Laboratory data

- V2O3 (298 K): formation enthalpy (measured) -295 kcal/mol